Laboratory data

- ErOBr: unit cell (experimental) a = 3.821 Å, c = 8.264 Å